[lab-measured] ZnO (under 1 atm Zn vapor, for Zn, 1173 to 1298 K): activation energy of diffusion = 3.17 eV
[lab-measured] ZnS (for S, 973 to 1163 K): activation energy of diffusion = 3.4 eV
[lab-measured] Si (intrinsic, for Ga): activation energy of diffusion = 3.7 eV
[lab-measured] Ge (amorphous, film, structurally relaxed, sputtered, for Ge): activation energy of diffusion = 2.11 eV
[lab-measured] Ag (lattice self-diffusion, for Ag): activation energy of diffusion = 1.95 eV
[lab-measured] Si (relaxed, for As, 1155 to 1393 K): activation energy of diffusion = 3.81 eV
[lab-measured] Ni (free diffusion, for D): activation energy of diffusion = 0.4 eV
[lab-measured] UO2 (tritium, neutron-irradiated, for H, 773 to 1273 K): activation energy of diffusion = 1.8907 eV
[lab-measured] LaIn3 (Pm-3m, Cu3Au type, jump-frequency activation enthalpy, Cd tracer on In sublattice, In-rich phase boundary, for Cd): activation energy of diffusion = 0.535 eV
[lab-measured] H2 (solid, self-diffusion, 0.22-0.75% ortho (J=1), for H2, 10 to 14 K): activation energy of diffusion = 0.0172 eV
[lab-measured] NaCl (saturation diffusion coefficient, for Pb, 621 to 826 K): activation energy of diffusion = 0.99 eV
[lab-measured] Si (for As): activation energy of diffusion = 4.05 eV
[lab-measured] Cu (bulk path, from electromigration drift, for Cu): activation energy of diffusion = 2.1 eV
[lab-measured] ZrClH0.5 (motion on T and O sublattices, higher temperatures, approximate, for H): activation energy of diffusion = 0.42 eV
[lab-measured] Co (for Ni): activation energy of diffusion = 3.08 eV
[lab-measured] Cu (fcc, for Cu): activation energy of diffusion = 2.1387 eV